Reported measurements

Q: What density has been measured for Cs2CdGe3S8 (orthorhombic, calculated from X-ray cell)?
A: 3.6 g/cm³.

Q: What density has been measured for (NH4)2MoO4 (298 K)?
A: 2.3 g/cm³.

Task: give the experimental result for Li2B4O7(H2O)3.
Answer: density 1.9 g/cm³

Task: give the experimental result for Hf (298 K).
Answer: density 13 g/cm³

Q: What density has been measured for CdS (P63mc, greenockite, artificial, 298 K)?
A: 4.8 g/cm³.

Q: What density has been measured for MnSO4(H2O)4?
A: 2.2 g/cm³.

Q: What density has been measured for S (S10, 163 K)?
A: 2.1 g/cm³.

Task: give the experimental result for Al (commercial purity).
Answer: density 2.7 g/cm³

Q: What density has been measured for KCl (solid at melting point, 1049 K)?
A: 1.8 g/cm³.

Task: give the experimental result for Pb0.15Nb3S4 (hexagonal, calculated from lattice parameters).
Answer: density 5.4 g/cm³

Task: give the experimental result for NbC (face-centred cubic, theoretical density).
Answer: density 7.8 g/cm³

Q: What density has been measured for RbCl?
A: 2.8 g/cm³.